Experimental results

By experiment, one obtains for Al2O3 (polycrystal, continuous fibre (Fibre FP)) a density of 3.9 g/cm³.